Reported measurements

Al2O3 (hexagonal) by measurement -> linear thermal expansion coefficient 9 10⁻⁶/K
Mg (P63/mmc, hcp, 293 to 773 K) by measurement -> linear thermal expansion coefficient 29.9 10⁻⁶/K
Zr (in the basal plane, 1100 K) by measurement -> linear thermal expansion coefficient 4.94 10⁻⁶/K
Cu (298 K) by measurement -> linear thermal expansion coefficient 16.59 10⁻⁶/K
Ca5(PO4)3OH (hexagonal apatite, linear regression of lattice parameter, relative to 0 C, along a, 293 to 1277 K) by measurement -> linear thermal expansion coefficient 13.02 10⁻⁶/K
Al2O3 (R-3c, sapphire, in the basal plane, 300 to 1350 K) by measurement -> linear thermal expansion coefficient 7 10⁻⁶/K
Be (500 K) by measurement -> linear thermal expansion coefficient 15.2 10⁻⁶/K
Ni (electroformed) by measurement -> linear thermal expansion coefficient 13.1 10⁻⁶/K